Experimental results

formula, source, Debye temperature [K]
"MoC0.54 (α, orthorhombic, computed per mole of metal atoms only, calorimetric)", experimental, 473
"Kr (solid, low-temperature limit, calorimetric)", experimental, 72